Laboratory data

Ni80P20 (amorphous, film, asymmetric line shape fit, for Ni-P, 78 K) | measured | bond length 2.21 Å
VSe (P63/mmc, NiAs type, for V-Se) | measured | bond length 2.55 Å
BeF2 (cristobalite, for Be-F) | measured | bond length 1.5 Å
KFe3(Si3Fe)O10(OH)2 (1M mica, mean over O and OH, octahedral M2 site, for Fe-O) | measured | bond length 2.106 Å
Eu4B4O11F2 (C2/c, mean in BO3 groups, for B-O, 293 K) | measured | bond length 1.379 Å
BN (hexagonal layered (graphite-like), for B-N, in the basal plane) | measured | bond length 1.45 Å
AlOOH (Cmcm, γ, boehmite, mean over distorted octahedron, for Al-O) | measured | bond length 1.91 Å
La0.5Ca0.5MnO3 (approximate, Mn4+ site, charge-ordered, low temperature, for Mn-O) | measured | bond length 1.92 Å
LiNi0.75Co0.15Mn0.1O2 (R-3m, 3a site, average over mixed cations, for Co-O) | measured | bond length 1.9764 Å
Ca5(CrO4)3OH (apatite, Cr(V), tetrahedral, for Cr-O) | measured | bond length 1.66 Å
LiNi0.75Co0.15Mn0.1O2 (R-3m, 3b site, shared with some Ni, for Li-O) | measured | bond length 2.1103 Å
Ca2SiO4 (γ, mean of distances under 3 A, for Ca-O) | measured | bond length 2.37 Å
Hg6O2HCl3 (eglestonite, for Hg-O) | measured | bond length 2.17 Å
CaCO3 (Pnma, aragonite, for C-O) | measured | bond length 1.3 Å
Ti2O3 (R-3c, corundum, shortest metal-metal distance, for Ti-Ti, along c) | measured | bond length 2.59 Å
NaBO2 (shorter of two distinct B-O distances in B3O6 ring anion, for B-O) | measured | bond length 1.28 Å